Pd5P2
Band gap: 0 eV

YbPd2Si2
Band gap: 0 eV